{"formula": "ZnO (film, n-type)", "source": "measured", "electron mobility [cm²/(V s)]": 104}
{"formula": "InSb (3.9e+15 carriers per cm³, n-type, Hall, 77 K)", "source": "measured", "electron mobility [cm²/(V s)]": 206000}
{"formula": "NbC0.97 (Hall, 298 K)", "source": "measured", "electron mobility [cm²/(V s)]": 3.2}
{"formula": "GaAs (3e+15 carriers per cm³, n-type, Bridgman grown, 300 K)", "source": "measured", "electron mobility [cm²/(V s)]": 8650}
{"formula": "C (film, diamond, n-type, P-doped 8e18 cm-3, some hopping conduction, Hall, 298 K)", "source": "measured", "electron mobility [cm²/(V s)]": 40}
{"formula": "LiNbO3 (Fe-doped, reduced crystals, photoelectrons, 298 K)", "source": "measured", "electron mobility [cm²/(V s)]": 0.0011}
{"formula": "InP (F-43m, film, sphalerite, n-type epitaxial on InP:Fe, highest value, 296 K)", "source": "measured", "electron mobility [cm²/(V s)]": 3540}
{"formula": "GaAs (F-43m, zincblende, typical value, 300 K)", "source": "measured", "electron mobility [cm²/(V s)]": 8500}
{"formula": "SnO2 (high-conductivity CVT-grown sample, approximate maximum, Hall, 200 K)", "source": "measured", "electron mobility [cm²/(V s)]": 200}
{"formula": "In2O3 (film, Sn-doped (ITO), nonirradiated, deposited at room temperature, Hall)", "source": "measured", "electron mobility [cm²/(V s)]": 30}
{"formula": "FeSi2 (film, β, 298 K)", "source": "measured", "electron mobility [cm²/(V s)]": 550}
{"formula": "Te (hexagonal, 300 K)", "source": "measured", "electron mobility [cm²/(V s)]": 900}
{"formula": "AgInO2 (film, 3.3e+20 carriers per cm³, delafossite, n-type, Sn doped, Hall, 298 K)", "source": "measured", "electron mobility [cm²/(V s)]": 1.4}
{"formula": "Ge (high-purity, undoped)", "source": "measured", "electron mobility [cm²/(V s)]": 3900}
{"formula": "Ge (largest measured, nearly pure, 300 K)", "source": "measured", "electron mobility [cm²/(V s)]": 3800}
{"formula": "Bi1.04Cu1.05Se0.99I0.01O (2.6e+18 carriers per cm³, n-type at this temperature, mixed conduction, Hall, 773 K)", "source": "measured", "electron mobility [cm²/(V s)]": 17}